{"formula": "MgCa(CO3)2 (at 589 nm, in the basal plane)", "source": "lab-measured", "refractive index": 1.679}
{"formula": "Ga (at 436 nm, solid, melted between cover glasses and recrystallised)", "source": "lab-measured", "refractive index": 1.26}
{"formula": "CoAl2O4", "source": "lab-measured", "refractive index": 1.74}
{"formula": "PbF2 (film, at 550 nm, substrate at 30 C)", "source": "lab-measured", "refractive index": 1.75}
{"formula": "ZrTe2", "source": "lab-measured", "refractive index": 3.13}
{"formula": "LiNbO3 (at 633 nm, in the basal plane)", "source": "lab-measured", "refractive index": 2.26}
{"formula": "CaSiO3 (P-1, at 589 nm, wollastonite-1A, pure compound, greatest principal value)", "source": "lab-measured", "refractive index": 1.632}
{"formula": "AgCl (high-frequency electronic limit, n infinity)", "source": "lab-measured", "refractive index": 2.002}
{"formula": "RbCr(SO4)2(H2O)12 (at 589 nm)", "source": "lab-measured", "refractive index": 1.4815}
{"formula": "LiNbO3 (at 3390 nm, trigonal (3m), in the basal plane)", "source": "lab-measured", "refractive index": 2.147}
{"formula": "CuAl6(PO4)4(OH)8(H2O)4 (P-1, at 589 nm, turquoise, middle principal value)", "source": "lab-measured", "refractive index": 1.62}
{"formula": "Na2HAsO4(H2O)12 (single listed value)", "source": "lab-measured", "refractive index": 1.4496}
{"formula": "InP (F-43m, zincblende)", "source": "lab-measured", "refractive index": 3.26}
{"formula": "LiAlFPO4 (at 589 nm, amblygonite, least principal value)", "source": "lab-measured", "refractive index": 1.578}
{"formula": "TiO2 (rutile, average over directions)", "source": "lab-measured", "refractive index": 2.71}
{"formula": "CaAl12O19 (at 589 nm, hexagonal, along c)", "source": "lab-measured", "refractive index": 1.75}
{"formula": "Ag4V2O7 (at 589 nm)", "source": "lab-measured", "refractive index": 2.17}
{"formula": "ThO2 (film, at 2200 nm, listed at 523 K, probably substrate temperature)", "source": "lab-measured", "refractive index": 1.86}
{"formula": "K2SO4 (at 656 nm, middle principal value)", "source": "lab-measured", "refractive index": 1.4928}
{"formula": "Cs4Th(NCS)8 (at 589 nm, least principal value)", "source": "lab-measured", "refractive index": 1.678}
{"formula": "PbWO4 (I41/a, at 589 nm, stolzite, along c)", "source": "lab-measured", "refractive index": 2.182}
{"formula": "SrTiO3 (film)", "source": "lab-measured", "refractive index": 2.5}
{"formula": "KH2AsO4 (at 546 nm, tetragonal (-42m), in the basal plane)", "source": "lab-measured", "refractive index": 1.571}
{"formula": "Cr2O3 (film, at 632.8 nm, MOCVD layer under Al2O3, 93.4% dense)", "source": "lab-measured", "refractive index": 2.43}
{"formula": "Al2O3 (sapphire, Ti-doped)", "source": "lab-measured", "refractive index": 1.76}
{"formula": "NaBePO4 (at 589 nm, beryllonite, birefringent, single value)", "source": "lab-measured", "refractive index": 1.55}
{"formula": "Ca2Mg0.75Al0.5Si1.75O7 (at 589 nm, melilite, along c)", "source": "lab-measured", "refractive index": 1.647}
{"formula": "GaSb", "source": "lab-measured", "refractive index": 3.748}
{"formula": "Zn0.73Mg0.16Mn0.08Fe0.99(SO4)2.04(OH)0.82(H2O)7 (P21/c, at 589 nm, zincobotryogen, natural crystal, microprobe composition, greatest principal value)", "source": "lab-measured", "refractive index": 1.587}
{"formula": "Al (at 200 nm, 298 K)", "source": "lab-measured", "refractive index": 0.12285}
{"formula": "CaMg0.9Fe0.1Al0.1Si1.9O6 (at 589 nm, clinopyroxene, greatest principal value)", "source": "lab-measured", "refractive index": 1.71}
{"formula": "CaF2 (Fm-3m, at 650 nm, fluorite)", "source": "lab-measured", "refractive index": 1.4324}